When TlBr0.457I0.543 (at 577 nm, 318 K) is measured, the refractive index is 2.6225.
Researchers measured BaSO4 (at 589 nm, barytes, least principal value) and found that its refractive index is 1.636.
When LaF3 (film, at 193 nm) is measured, the refractive index is 1.7.
Researchers measured Na2B4O7(H2O)10 (at 589 nm, borax, middle principal value, 298 K) and found that its refractive index is 1.469.
When Be3Al2Si6O18 (at 589 nm, beryl, flux-grown synthetic emerald, along c) is measured, the refractive index is 1.561.
Researchers measured KF(H2O)2 (at 589 nm, least principal value, 298 K) and found that its refractive index is 1.345.
Researchers measured SnO2 (P42/mnm, at 589 nm, cassiterite, along c) and found that its refractive index is 2.101.
When LiAl(Si2O5)2 (at 589 nm, least principal value) is measured, the refractive index is 1.504.
When KB5O8(H2O)4 (at 234.5 nm, middle principal value) is measured, the refractive index is 1.493.
Researchers measured LiNbO3 (at 694 nm, in the basal plane, 293 K) and found that its refractive index is 2.28.
Researchers measured GeSe4 (amorphous, at 5400 nm) and found that its refractive index is 2.411.
When AgCl (at 589 nm, cerargyrite) is measured, the refractive index is 2.1.
Researchers measured Na2Ca2Al6Si9O30(H2O)8 (at 589 nm, mesolite) and found that its refractive index is 1.5.
When U6O17(H2O)10 (at 589 nm, ianthinite, middle principal value) is measured, the refractive index is 1.9.
Researchers measured PbCrO4 (at 589 nm, crocoite, single value) and found that its refractive index is 2.36.
When GeSe2 (at 589 nm, greatest principal value) is measured, the refractive index is 3.32.
When NH4Cl (at 589 nm, solid, 298 K) is measured, the refractive index is 1.64.
Researchers measured Eu(OH)3 (at 589 nm) and found that its refractive index is 1.735.
Researchers measured Ca(UO2)(CO3)2(H2O)5 (at 589 nm, zellerite, least principal value) and found that its refractive index is 1.536.
Researchers measured Al2O3 (at 4300 nm, sapphire) and found that its refractive index is 1.7.
Researchers measured KNbO3 (at 2000 nm, orthorhombic, middle principal value) and found that its refractive index is 2.1832.
Researchers measured SrCO3 (at 589 nm) and found that its refractive index is 1.61.
When NH4Na(SO4)(H2O)2 (P212121, at 589 nm, lecontite, least principal value) is measured, the refractive index is 1.44.
Researchers measured AgBr (at 13000 nm, face centered cubic) and found that its refractive index is 2.16.